Reported measurements

formula	melting point (lab-measured) [°C]
KReO4	555
PbCl4	-7
Ti (bcc, approximate)	1670
K2Mg2(SO4)3 (langbeinite)	930
W (approximate)	3400
K2FeCl4 (incongruent)	367
RbLiSO4	740
MgSiO3	1550
N2H4 (solid)	1.7
SnCl4(H2O)3	80
(HCl)Cl2 (solid, 1:1 HCl-Cl2 molecular compound)	-115
ZrO2 (cubic)	2800
UAl4 (orthorhombic, incongruent, peritectic)	732
Cu3AsSe4 (sphalerite type)	460
BN (hexagonal (α))	3270
MoF5	67